Measured properties

composition & method & cohesive energy [kcal/mol] \\
\hline
Ga (enthalpy of atomisation at 298 K, 298 K) & experiment & 69 \\
LiI (Fm-3m, rock-salt) & experiment & 128 \\
V (298 K) & experiment & 120 \\
B (atomisation enthalpy at 300 K, 300 K) & experiment & 130 \\